Experiments find that Ti (polycrystal, ductile pure titanium) has a Young's modulus of 110 GPa.

Experiment gives SiC (alpha, whisker, along its axis) a Young's modulus of 483 GPa.

Experiment gives TiNi (unimplanted, at 150 nm depth) a Young's modulus of 56 GPa.

Experiment gives MoBe12 (polycrystal, pressed, 97.7% dense, 1643 K) a Young's modulus of 76 GPa.